Laboratory data

| composition | interstitial migration energy [eV], measured |
|---|---|
| AgCl (collinear interstitialcy, for Ag, 573 to 713 K) | 0.008 |
| Si (p-type, thermal, without carrier injection, for Al) | 1.2 |
| PbF2 (Fm-3m, β, fluorite, 1000 ppm Na+ doped, for F) | 0.47 |
| AgBr (collinear interstitialcy process, for Ag) | 0.06 |